{"formula": "Tl2Ba2CaCu2O8 (ceramic, 2212, second phase in multiphase sample)", "source": "measured", "superconducting temperature [K]": 100}
{"formula": "Nb", "source": "measured", "superconducting temperature [K]": 9.29}
{"formula": "ScMo6S8 (Chevrel, PbMo6S8 type)", "source": "measured", "superconducting temperature [K]": 3.6}
{"formula": "Mg0.70Zn0.10Ga0.20 (amorphous)", "source": "measured", "superconducting temperature [K]": 0.293}